{"formula": "U3Si", "source": "experimental", "thermal conductivity [W/(m K)]": 17}
{"formula": "TiC (ceramic, commercial material, 293 K)", "source": "experimental", "thermal conductivity [W/(m K)]": 29}
{"formula": "W (bcc, 2273 K)", "source": "experimental", "thermal conductivity [W/(m K)]": 96}
{"formula": "Pb (573 K)", "source": "experimental", "thermal conductivity [W/(m K)]": 29.7}
{"formula": "YAlO3 (perovskite, undoped, along c, 298 K)", "source": "experimental", "thermal conductivity [W/(m K)]": 13.3}
{"formula": "Si (7.8e+14 carriers per cm³, n-type, oxygen-doped, 194 K)", "source": "experimental", "thermal conductivity [W/(m K)]": 270}
{"formula": "Cd (300 K)", "source": "experimental", "thermal conductivity [W/(m K)]": 96.7}
{"formula": "ThO2 (873 K)", "source": "experimental", "thermal conductivity [W/(m K)]": 5.5}
{"formula": "Ni (polycrystal, commercial purity (N02200), 298 K)", "source": "experimental", "thermal conductivity [W/(m K)]": 70.2}
{"formula": "Zr0.5Hf0.5NiSn0.99Sb0.01 (polycrystal, half-Heusler, total, approximate, 298 K)", "source": "experimental", "thermal conductivity [W/(m K)]": 6}
{"formula": "CaTiSiO5 (sphene)", "source": "experimental", "thermal conductivity [W/(m K)]": 2.34}
{"formula": "H2O (ice, 173 K)", "source": "experimental", "thermal conductivity [W/(m K)]": 3.489}
{"formula": "Y3Al5O12 (undoped, 298 K)", "source": "experimental", "thermal conductivity [W/(m K)]": 11}
{"formula": "Cu (Fm-3m, fcc, 99.95% pure, 293 K)", "source": "experimental", "thermal conductivity [W/(m K)]": 397}
{"formula": "SiC (6H, semi-insulating, in the basal plane, 300 K)", "source": "experimental", "thermal conductivity [W/(m K)]": 390}
{"formula": "WSe2 (monolayer, CVD single layer, in the basal plane, 300 K)", "source": "experimental", "thermal conductivity [W/(m K)]": 66}